CeSi2 (α-GdSi2 type) by measurement -> unit cell a = 4.19 Å, b = 4.13 Å, c = 13.92 Å
TaC (Fm-3m, rock-salt) by measurement -> unit cell a = 4.44 Å
La3Re2O10 by measurement -> unit cell a = 7.9 Å, b = 7.87 Å, c = 7.12 Å
Ca2SiO4 (powder, α'L, 14 nm crystallites, sintered at 650 °C) by measurement -> unit cell a = 20.29 Å, b = 9.57 Å, c = 5.64 Å
SmH3 (fcc, high-pressure phase, extrapolated to ambient pressure) by measurement -> unit cell a = 5.37 Å
MnNiSi (orthorhombic ordered Co2P type, 298 K) by measurement -> unit cell a = 5.9 Å, b = 3.61 Å, c = 6.92 Å
Co (Im-3m, film, bcc, metastable, epitaxial on GaAs (110), about 200 layers) by measurement -> unit cell a = 2.82 Å
Mn3B2O6 (jimboite) by measurement -> unit cell a = 5.64 Å, b = 8.71 Å, c = 4.64 Å